Measured properties

composition, source, activation energy of ionic conduction [eV]
NaBr (high-temperature region), lab-measured, 1.9
"HSbTeO6(H2O) (protonic conduction, ion-exchanged material, for H)", lab-measured, 0.44
"AgBr (powder, 0.2 um octahedral emulsion grains, surface-generated interstitials, for Ag)", lab-measured, 0.34
"AgI (β, for Ag, 398 to 417.6 K)", lab-measured, 0.83
"Ce0.9Gd0.1O1.95 (Fm-3m, fluorite, for O)", lab-measured, 0.88
"CsF (Fm-3m, NaCl structure, 823 to 930 K)", lab-measured, 1.6